As measured, Fe17Y2 ((R) rhombohedral) is found to have a unit cell of a = 8.48 Å, c = 12.45 Å. Na2Mg(MoO4)2(H2O)2 (powder, triclinic) was studied experimentally, and its unit cell equals a = 6.007 Å, b = 7.382 Å, c = 5.796 Å. FeSe (monolayer, epitaxially strained monolayer on SrTiO3) was studied experimentally, and its unit cell equals a = 3.9 Å. As measured, LaSrAlO4 (tetragonal) is found to have a unit cell of a = 3.755 Å, c = 12.6 Å. As measured, SiO2 (P41212, α-cristobalite) is found to have a unit cell of a = 4.978 Å, c = 6.948 Å. As measured, Tl0.8LaSrCu1.2O5 (P4/mmm, powder, TlBa2CuO5 type, nominal composition) is found to have a unit cell of a = 3.773 Å, c = 8.827 Å. As measured, Eu(OH)MoO4 (anhydrous, hydrothermally grown) is found to have a unit cell of a = 5.3 Å, b = 12.54 Å, c = 6.73 Å. Ag2HgGeS4 (orthorhombic) was studied experimentally, and its unit cell equals c = 6.596 Å. As measured, Ba2Zn2Fe12O22 (R-3m, Y-type hexaferrite, hexagonal axes) is found to have a unit cell of a = 5.876 Å, c = 43.558 Å. Sr6Al2Sb6 (orthorhombic) was studied experimentally, and its unit cell equals a = 20.41 Å, b = 6.9 Å, c = 13.501 Å. CuCr2Se4 (Fd-3m, spinel) was studied experimentally, and its unit cell equals a = 10.356 Å. Na2PrO3 (Fm-3m, NaCl type, cations randomly distributed) was studied experimentally, and its unit cell equals a = 4.84 Å. HIO3 was studied experimentally, and its unit cell equals a = 5.888 Å, b = 7.733 Å, c = 5.538 Å. As measured, Na7U6F31 (R-3, Na7Zr6F31 type, rhombohedral, hexagonal axes, along a) is found to have a unit cell of a = 14.72 Å. Ni58.3P12.4Sn29.3 (P63/mmc, Ni3Sn2 HT, InNi2 type, composition by EDX/WDS, annealed at 850 C) was studied experimentally, and its unit cell equals a = 3.911 Å, c = 5.196 Å. As measured, MoS2 (P63/mmc, 2H) is found to have a unit cell of a = 3.159 Å, c = 12.307 Å.